Measured properties

Experiment gives InAs0.9Sb0.1 (film, 6.8e+16 carriers per cm³, n-type, MBE layer on semi-insulating GaAs, Hall, 298 K) an electron mobility of 12700 cm²/(V s).
Experiment gives C (Fd-3m, film, diamond, n-type, P-doped {100} CVD film, highest reported, Hall, 298 K) an electron mobility of 780 cm²/(V s).
Experiments find that CdSe (hexagonal) has an electron mobility of 650 cm²/(V s).
Experiments find that C (Fd-3m, film, diamond, phosphorus-doped, homoepitaxial PECVD, Hall, 300 K) has an electron mobility of 660 cm²/(V s).
Experiments find that InAs (1e17 to 1e19 carriers per cm3, Hall, 300 K) has an electron mobility of 14000 cm²/(V s).
Experiments find that Ga2O3 (C2/m, 7.8e+17 carriers per cm³, β, optical mobility from plasma broadening, taking m*=0.28; n-type, Sn-doped, along c*) has an electron mobility of 37 cm²/(V s).
Experiment gives Sn (Fd-3m, grey tin, drift, 300 K) an electron mobility of 1400 cm²/(V s).
Experiments find that Si (n-type, resistivity 1.5 ohm cm, 300 K) has an electron mobility of 1500 cm²/(V s).
Experiments find that Ga2O3 (β, vertical Schottky diode on (010) substrate, current normal to surface, along b) has an electron mobility of 65 cm²/(V s).
Experiments find that PbTe (film, 5e+17 carriers per cm³, n-type evaporated film, 0.3 um thick, 298 K) has an electron mobility of 1100 cm²/(V s).
Experiment gives GaAs (film, 3.5e+14 carriers per cm³, n-type epitaxial layer, 300 K) an electron mobility of 7600 cm²/(V s).
Experiments find that AgInSe2 (approximate, 298 K) has an electron mobility of 200 cm²/(V s).
Experiment gives GaN (film, 2e+17 carriers per cm³, ECR-MBE film on SiC, 298 K) an electron mobility of 580 cm²/(V s).
Experiment gives CdTe (zincblende, drift, 300 K) an electron mobility of 1050 cm²/(V s).
Experiments find that GaAs (film, n-type epitaxial layer, highest value obtained, 298 K) has an electron mobility of 9300 cm²/(V s).
Experiments find that Zn0.958In0.042O (film, 5.7e+20 carriers per cm³, n-type, sputtered, dopant level of highest conductivity, Hall, 298 K) has an electron mobility of 12 cm²/(V s).
Experiment gives Fe2O3 (ceramic, activated mobility, derived from conductivity, 1273 K) an electron mobility of 0.073 cm²/(V s).
Experiment gives HgS (cinnabar (trigonal)) an electron mobility of 50 cm²/(V s).
Experiments find that GaAs (film, 9.7e+13 carriers per cm³, n-type vapour phase epitaxial, carriers given as N_D-N_A, Hall, 78 K) has an electron mobility of 101000 cm²/(V s).
Experiment gives Bi2S2.85Cl0.15 (polycrystal, 1.8e+19 carriers per cm³, n-type, textured, perpendicular to pressing direction, Hall, 298 K) an electron mobility of 14 cm²/(V s).
Experiment gives ZnO (approximate value, Hall, 298 K) an electron mobility of 230 cm²/(V s).
Experiment gives Ge (1e+14 carriers per cm³, n-type, high purity, 77 K) an electron mobility of 28000 cm²/(V s).
Experiment gives Mg2Si (film, 3.9e+20 carriers per cm³, Bi-doped, n-type, polycrystalline sputtered film on glass, Hall) an electron mobility of 2.4 cm²/(V s).
Experiment gives In0.53Ga0.47As (film, undoped LPE epitaxial layer, Hall, 300 K) an electron mobility of 10200 cm²/(V s).